formula	density (lab-measured) [g/cm³]
N2 (β, hexagonal)	0.99
NaH2AsO4(H2O) (given as specific gravity)	2.5
Al6Si2O13 (mullite)	3.2
Ni (polycrystal, wrought annealed, 99.5% pure)	8.9
Be3Al2Si6O18 (beryl, printed as specific gravity)	2.7
Ba3Ni2Fe24O41 (Z-type hexaferrite)	5.4
AuSb2 (Pa-3, aurostibite, calculated from lattice constant)	9.9
BaO2(H2O2)2 (γ)	3.7
Tb (given as specific gravity)	8.3
Cu15Si4 (I-43d, ε, D8_6 type)	7.8
Ca2CrO4(IO3)2 (dietzeite, 293 K)	3.6
Cs2GeCl6 (Fm-3m, I1_1)	3.5